Reported measurements

Task: give the experimental result for Si (interstitial double donor, second ionization (+/2+), for Mg).
Answer: defect level below the conduction band 256 meV

Task: give the experimental result for AlN (film, donor, Si-doped 3.5e17 cm-3, for Si).
Answer: defect level below the conduction band 282 meV

Task: give the experimental result for CdTe (zincblende, donor, Cd site, 1s ground state, for Al).
Answer: defect level below the conduction band 14 meV

Q: What defect level below the conduction band has been measured for SiC (F-43m, 3C, donor, k site, for N)?
A: 54 meV.

Q: What defect level below the conduction band has been measured for CuGaSe2 (film, donor, divalent Se vacancy, tentative assignment, for Se vacancy)?
A: 110 meV.

Q: What defect level below the conduction band has been measured for GaN (film, donor, from linear zero-field extrapolation of 1s-2p+, slight underestimate, for Si)?
A: 29 meV.

Q: What defect level below the conduction band has been measured for CdTe (donor, Cd site, tentative assignment, extrapolated from excited-state series, for Al)?
A: 14.05 meV.

Task: give the experimental result for GaN (donor, S-implanted and annealed, uncertainty 10 meV, for S).
Answer: defect level below the conduction band 48 meV